TiO2 was studied experimentally, and its density equals 4.3 g/cm³.
As measured, NiP2 (Pa-3, pyrite, 298 K) is found to have a density of 4.9 g/cm³.
As measured, Tl2S (rhombohedral) is found to have a density of 8.4 g/cm³.
As measured, TaC (298 K) is found to have a density of 15 g/cm³.
InOCl (Pmmn) was studied experimentally, and its density equals 4.6 g/cm³.
As measured, BeO (ceramic, 0 to 5% porosity) is found to have a density of 3 g/cm³.
As measured, TiC0.6 (NaCl type) is found to have a density of 4.6 g/cm³.
As measured, Ge (fc cubic, 293 K) is found to have a density of 5.3 g/cm³.